Values from experiment

SiO2 (amorphous, fused quartz, 99.8% silica) was studied experimentally, and its density equals 2.2 g/cm³.
As measured, Mg0.32Mg2.36Fe0.48Al0.16Al1.28Si2.72O10(OH)2(H2O)4 (vermiculite) is found to have a density of 2.4 g/cm³.
NiAs2 (pararammelsbergite) was studied experimentally, and its density equals 7.12 g/cm³.
P2O5 (Fdd2, R (orthorhombic)) was studied experimentally, and its density equals 2.72 g/cm³.